Experimental results

Researchers measured Al2Si2O5(OH)4 (at 589 nm, dickite, least principal value) and found that its refractive index is 1.561.
When Si3N4 (at 589.3 nm) is measured, the refractive index is 2.04.
When Fe2(SO4)3(H2O)10 (at 589 nm, quenstedtite, middle principal value) is measured, the refractive index is 1.566.
When Ca9(SiO4)4(OH)2 (at 589 nm, least principal value) is measured, the refractive index is 1.625.